| compound | bond length [Å], experimental |
|---|---|
| FeSiO3 (orthoferrosilite (orthopyroxene), mean of 4 bonds, SiA site, for Si-O) | 1.626 |
| NaN3 (R-3m, β, for Na-N) | 2.51 |
| H2SO4 (mean S-OH, protonated O, H2SO4 tetrahedra, for S-O) | 1.537 |
| Mn (Fm-3m, γ (fcc), for Mn-Mn, 1373 K) | 2.73 |
| FeP2 (for Fe-P) | 2.27 |
| Al2O3 (R-3c, corundum, shorter of two distances, for Al-O) | 1.856 |
| PdF2 (P42/mnm, powder, rutile, two longer bonds of octahedron, for Pd-F) | 2.171 |
| Bi2O3 (α (bismite), shortest Bi-O distance, Bi1 site, for Bi-O) | 2.08 |
| CaAu2Ge2 (I4/mmm, ThCr2Si2 type, for Au-Ge) | 2.58 |
| CdP2 (Pna21, α, for Cd-P) | 2.562 |
| Na2ZnCl4(H2O)3 (P31m, O of water molecule, for Na-O) | 2.35 |
| LuMnO3 (shortest of several Mn-O distances, for Mn-O) | 1.84 |